Reported measurements

Measurements on Al(OH)3 (at 589 nm, IV, possibly amorphous) yield a refractive index of 1.6.
Measurements on Gd2SiO5 (Ce-doped scintillator, emission peak 440 nm) yield a refractive index of 1.9.
By experiment, one obtains for Al2SiO5 (at 589 nm, sillimanite, greatest principal value) a refractive index of 1.7.
Measurements on Pt (at 10600 nm, 298 K) yield a refractive index of 11.